[experimental] PbSe (Fm-3m, halite, 298 K): band gap = 0.26 eV
[experimental] As2S3 (amorphous): band gap = 2.12 eV